{"formula": "KNO3 (niter, given as specific gravity)", "source": "experimental", "density [g/cm³]": 2.109}